Measured properties

GaSb (vacuum cleaved, with Au, 77 K) by measurement -> Schottky barrier for electrons 0.75 eV
GaAs (with In, 300 K) by measurement -> Schottky barrier for electrons 0.82 eV
Si ((111) face, epitaxial NiSi2, higher-barrier one of two variants rotated 180° (type A/B), with NiSi2, 298 K) by measurement -> Schottky barrier for electrons 0.78 eV
Si ((111) face, n-type Si, polycrystalline metal, with Pd) by measurement -> Schottky barrier for electrons 0.74 eV
Si (earlier reports, (111) and (100) substrates, with NiSi2) by measurement -> Schottky barrier for electrons 0.66 eV
GaAs (UHV-cleaved, with Cr) by measurement -> Schottky barrier for electrons 0.69 eV
GaN (n-type, chemically cleaned, air-exposed, with Re) by measurement -> Schottky barrier for electrons 1.06 eV
SiC (film, 4H, n-type epilayer, average over contact area, with Ni) by measurement -> Schottky barrier for electrons 1.47 eV
CdP2 (2e+16 carriers per cm³, n-type, metal deposited in vacuum, cleaved surface, with Te) by measurement -> Schottky barrier for electrons 1.2 eV
GaAs ((110) face, n-type, metal deposited as atoms at 60 K, Fermi level below CBM, with Ti, 60 K) by measurement -> Schottky barrier for electrons 0.67 eV
ZnO ((000-1) face, 30 min remote oxygen plasma cleaned, ideality factor above 5, with Au) by measurement -> Schottky barrier for electrons 0.44 eV
Si ((111) face, n-type, NiSi layer converted to NiAl3 by heating with Al overlayer, with NiAl3) by measurement -> Schottky barrier for electrons 0.76 eV
GaN (with Pt) by measurement -> Schottky barrier for electrons 1.08 eV
Ga2O3 (β, n-type, unintentionally doped, with Pt) by measurement -> Schottky barrier for electrons 1.2 eV
GaN (recessed anode on AlGaN/GaN diode, metal contacts GaN channel sidewall, with W, 298 K) by measurement -> Schottky barrier for electrons 0.68 eV
Si (reacted at 600 C, with RhSi) by measurement -> Schottky barrier for electrons 0.7 eV